Measured properties

- Al2O3 (Ti-doped): density (measured) 4 g/cm³
- H2Pt(OH)6 (C2/c, monoclinic, directly measured, not from X-rays): density (measured) 4.2 g/cm³
- CaMnMg2(H2O)8Fe2(OH)2(PO4)4 (P2/c, jahnsite, X-ray density from cell): density (measured) 2.715 g/cm³
- WC (P-6m2, WC-type (Bh)): density (measured) 15.7 g/cm³